{"formula": "Fe2O3 (maghemite (γ), cubic)", "source": "measured", "unit cell": "a = 8.338 Å"}
{"formula": "CeIr4P9Ge3 (Im-3, filled skutterudite)", "source": "measured", "unit cell": "a = 8.186 Å"}
{"formula": "SrFe12O19", "source": "measured", "unit cell": "a = 5.88 Å"}
{"formula": "Li3P (Na3As type)", "source": "measured", "unit cell": "a = 4.273 Å, c = 7.595 Å"}
{"formula": "Y3Sc2Al3O12 (Ia-3d)", "source": "measured", "unit cell": "a = 12.324 Å"}
{"formula": "Au3LiNa2 (P63/mmc, ordered MgZn2 type)", "source": "measured", "unit cell": "a = 5.53 Å, c = 8.674 Å"}
{"formula": "Mg2Cl(OH)3(H2O)4 (korshunovskite, triclinic cell)", "source": "measured", "unit cell": "a = 8.64 Å, b = 6.25 Å, c = 7.42 Å"}
{"formula": "KCd4(VO4)3 (distorted scheelite type)", "source": "measured", "unit cell": "a = 12.89 Å, b = 13.37 Å, c = 7.092 Å"}
{"formula": "Sn3Bi2Se6 (cubic)", "source": "measured", "unit cell": "a = 5.95 Å"}
{"formula": "ReSi2 (distorted MoSi2 type, 298 K)", "source": "measured", "unit cell": "a = 3.128 Å, b = 3.144 Å, c = 7.677 Å"}
{"formula": "SiP2 (SiP2(r), GeAs2 type)", "source": "measured", "unit cell": "b = 10.08 Å"}
{"formula": "Au2AlZr3 (Fd-3m, powder, Ti2Ni type, sample almost single phase)", "source": "measured", "unit cell": "a = 12.27 Å"}
{"formula": "Al4Si2C5 (15R)", "source": "measured", "unit cell": "a = 3.251 Å, c = 40.108 Å"}
{"formula": "K2SiF6 (hieratite, cubic)", "source": "measured", "unit cell": "a = 8.184 Å"}
{"formula": "NbSe2 (P63/mmc, 2H, quoted as in-plane atomic spacing)", "source": "measured", "unit cell": "a = 3.5 Å"}
{"formula": "(Ti0.5Nb0.5)2AlC (powder, MAX phase)", "source": "measured", "unit cell": "c = 13.79 Å"}